Measured properties

[lab-measured] Ni0.948W0.052 (polycrystal, 293 K): density = 9.55 g/cm³
[lab-measured] PbS (Fm-3m, galena, calculated from lattice constants): density = 7.596 g/cm³
[lab-measured] H4Fe(CN)6: density = 1.54 g/cm³
[lab-measured] CdAl2Se4 (Fd-3m, spinel, metastable high-pressure phase): density = 5.13 g/cm³
[lab-measured] Mg (298 K): density = 1.744 g/cm³
[lab-measured] Al2O3 (fibre): density = 3.96 g/cm³
[lab-measured] H2O (P63/mmc, ice Ih, 73.15 K): density = 0.9336 g/cm³
[lab-measured] Li (78 K): density = 0.5454 g/cm³
[lab-measured] ZnO (hexagonal, class 6mm): density = 5.68 g/cm³
[lab-measured] Fe2O3 (hematite, specific gravity of mineral): density = 5.25 g/cm³
[lab-measured] ZrN (Fm-3m, NaCl type): density = 7.1 g/cm³
[lab-measured] HgO (red form, 293 K): density = 11.14 g/cm³
[lab-measured] Ni (99.6% purity): density = 8.9 g/cm³
[lab-measured] Ni0.85Se (sederholmite (β, nickeline group)): density = 7.11 g/cm³
[lab-measured] NH4Br (B2): density = 2.431 g/cm³
[lab-measured] CdLu2Se4 (Fd-3m, spinel): density = 6.7 g/cm³